Measured properties

Researchers measured UH6(UO2SiO4)6(H2O)30 (at 589 nm, swamboite, single value) and found that its refractive index is 1.661.
Researchers measured Mg2GeO4 (at 589 nm, olivine, least principal value) and found that its refractive index is 1.698.
Researchers measured SiO2 (amorphous, at 589.3 nm, fused quartz, relative to air, 298 K) and found that its refractive index is 1.4585.
Researchers measured CdTe (at 1300 nm, cubic, -43m) and found that its refractive index is 2.82.
When Zn2SiO4 (at 589 nm, willemite, in the basal plane) is measured, the refractive index is 1.696.
Researchers measured Ca2SiO4(H2O) (P21/c, at 589 nm, hillebrandite, greatest principal value) and found that its refractive index is 1.612.
When HfO2 (film, at 550 nm, indicative, varies with preparation) is measured, the refractive index is 1.995.
Researchers measured GaP (at 10600 nm) and found that its refractive index is 2.9.